{"formula": "Cu0.787Ni0.213 (373 K)", "source": "measured", "thermal conductivity [W/(m K)]": 40.705}
{"formula": "Ni (150 K)", "source": "measured", "thermal conductivity [W/(m K)]": 122}
{"formula": "Ti0.333Zr0.333Hf0.333P2O7 (metal pyrophosphate structure, 300 K)", "source": "measured", "thermal conductivity [W/(m K)]": 0.78}
{"formula": "TiO2 (P42/mnm, rutile, along c, 313 K)", "source": "measured", "thermal conductivity [W/(m K)]": 12.6}
{"formula": "C (film, diamond, microcrystalline CVD film, 298 K)", "source": "measured", "thermal conductivity [W/(m K)]": 551}
{"formula": "AgI (F-43m, zincblende, 300 K)", "source": "measured", "thermal conductivity [W/(m K)]": 0.42}
{"formula": "Gd (α (hcp), 298 K)", "source": "measured", "thermal conductivity [W/(m K)]": 10.5}
{"formula": "C (diamond, typical value)", "source": "measured", "thermal conductivity [W/(m K)]": 2000}
{"formula": "Cu (at STP)", "source": "measured", "thermal conductivity [W/(m K)]": 398}
{"formula": "B (400 K)", "source": "measured", "thermal conductivity [W/(m K)]": 18.7}
{"formula": "TiS2 (P-3m1, CdI2 type, lattice part, near-stoichiometric, in the basal plane, 300 K)", "source": "measured", "thermal conductivity [W/(m K)]": 6.35}
{"formula": "ThO2 (typical value, 873.2 K)", "source": "measured", "thermal conductivity [W/(m K)]": 4.2}
{"formula": "ZnO (ceramic, corrected to zero porosity, 1073 K)", "source": "measured", "thermal conductivity [W/(m K)]": 5.46}
{"formula": "Sr0.95La0.05TiO3 (perovskite, approximate value, n-type, 300 K)", "source": "measured", "thermal conductivity [W/(m K)]": 12}
{"formula": "AlN (ceramic, highest value reported for sintered polycrystal, 298 K)", "source": "measured", "thermal conductivity [W/(m K)]": 260}
{"formula": "BN (cubic (c-BN), isotopically enriched 11B, 298 K)", "source": "measured", "thermal conductivity [W/(m K)]": 1650}